Laboratory data

## Mg (polycrystal, microwave sintered and hot extruded)
Lab-measured results
Young's modulus: 42 GPa

## Ir (polycrystal, 293 K)
Lab-measured results
Young's modulus: 517 GPa

## NiTi (austenite (cubic), nitinol, near-equiatomic commercial alloy)
Lab-measured results
Young's modulus: 83 GPa

## Ca5(PO4)3Cl (powder, apatite, synthetic, isotropic compact, extrapolated from high pressure to full density)
Lab-measured results
Young's modulus: 94 GPa

## Mo3Si
Lab-measured results
Young's modulus: 295 GPa

## Ni (99.7% purity, 273 K)
Lab-measured results
Young's modulus: 221 GPa

## SiC (ceramic, α, sintered, 97% dense, 298 K)
Lab-measured results
Young's modulus: 403 GPa

## Fe (polycrystal, approximate value)
Lab-measured results
Young's modulus: 210 GPa

## Si ((111) face, for the (111) plane)
Lab-measured results
Young's modulus: 169 GPa

## Ti (polycrystal, commercially pure, ASTM F67)
Lab-measured results
Young's modulus: 110 GPa

## Si3N4 (ceramic, hot pressed with sintering additives, 0.1% open porosity)
Lab-measured results
Young's modulus: 290 GPa

## Si3N4 (ceramic, hot-pressed at 1600 C, mostly α with some β, glassy grain boundary phase)
Lab-measured results
Young's modulus: 331 GPa